By experiment, one obtains for ZnSO4(H2O)7 (orthorhombic, MgSO4(H2O)7 type) a unit cell of a = 11.779 Å, b = 12.05 Å, c = 6.822 Å.

Measurements on IrSi3 (orthorhombic, C-centred) yield a unit cell of a = 7.563 Å, b = 4.347 Å, c = 6.624 Å.

Measurements on Sr(Fe0.5Mo0.5)O3 (Fm-3m, (NH4)3FeF6 type) yield a unit cell of a = 7.89 Å.

Measurements on Pb2As2S5 (dufrénoysite) yield a unit cell of a = 7.885 Å.

By experiment, one obtains for Cd0.20Hg0.80Te a unit cell of a = 6.464 Å.

Measurements on Na2CdSn2Se6 (orthorhombic) yield a unit cell of a = 25.198 Å, b = 13.493 Å, c = 7.673 Å.

Measurements on CoTa2O6 (P42/mnm, trirutile) yield a unit cell of a = 4.73 Å, c = 9.16 Å.

By experiment, one obtains for Zn2GeO4 (film, Mn-doped, annealed sputtered film) a unit cell of a = 14.206 Å, c = 9.515 Å.